Values from experiment

By experiment, one obtains for PbO2 (α, columbite type) a unit cell of a = 4.938 Å, b = 5.939 Å, c = 5.486 Å.

By experiment, one obtains for Fe(NH3)6(ClO4)2 (Fm-3m, K2PtCl6 type (J1_1)) a unit cell of a = 11.54 Å.

Measurements on WC (P-6m2, WC type) yield a unit cell of a = 2.906 Å, c = 2.837 Å.

By experiment, one obtains for Nb3Ge (Pm-3n, A15) a unit cell of a = 5.15 Å.

Measurements on Ag2Ge(S2O7)3 (153 K) yield a unit cell of a = 16.169 Å, c = 10.318 Å.

Measurements on Mg2Si yield a unit cell of a = 6.351 Å.

By experiment, one obtains for InAsO4(H2O) (triclinic) a unit cell of a = 5.5 Å, b = 5.72 Å, c = 6.685 Å.

Measurements on Na3Mg4AlSi8O22(OH)2 (eckermannite) yield a unit cell of a = 9.762 Å, b = 17.892 Å, c = 5.284 Å.